CaTiSiO5 (sphene) by measurement -> unit cell a = 6.56 Å, b = 8.72 Å, c = 7.44 Å
TlErTe2 (monoclinic) by measurement -> unit cell a = 7.75 Å, b = 17.46 Å